Researchers measured ZrO2 (monoclinic) and found that its density is 5.823 g/cm³.